Measured properties

compound, source, Néel temperature [K]
ErCr0.62Fe0.18Al0.20B3.8, experimental, 6.5
"DyFeO3 (perovskite, rare-earth sublattice ordering, not Fe)", experimental, 3.2
"SmAg2In (Fm-3m, L2_1 (Heusler))", experimental, 4.5
"GdBa2Cu3O7 (Gd sublattice ordering, oxygen content printed as 6+delta)", experimental, 2.2
FeSO4, experimental, 21
"MnO (Fm-3m, NaCl type)", experimental, 122
"Er0.5Tb0.5 (polycrystal, basal plane helical order)", experimental, 170
Sm, experimental, 105
Sr2TmRuO6 (double perovskite), experimental, 36
"CeAl3 (P63/mmc, hexagonal)", experimental, 1.2
"DyCrO4 (I41/a, powder, scheelite)", experimental, 22
RbFeF3 (cubic perovskite-related), experimental, 105
"FeOOH (goethite, well-crystalline natural sample, Brillouin fit)", experimental, 400
"LaMn7O12 (AA'3B4O12 perovskite, A'-site Mn ordering)", experimental, 21
"GdCrO3 (Pnma, Cr sublattice)", experimental, 170
"Ba6Mn4CuO15 (powder, approximate)", experimental, 6